Measured properties

| formula | Poisson's ratio, lab-measured |
|---|---|
| Ni (polycrystal, hard, 293 K) | 0.31 |
| Ni (annealed) | 0.3 |
| Co | 0.33 |
| Zr (polycrystal, hcp, 97.6% purity, textured) | 0.33 |
| Ni (polycrystal, annealed, commercial purity) | 0.31 |
| UO2 (Fm-3m, polycrystal, fluorite, 298 K) | 0.31 |
| MgO (polycrystal, cubic, 293 K) | 0.17 |
| Y3Al5O12 (ceramic, 298 K) | 0.23 |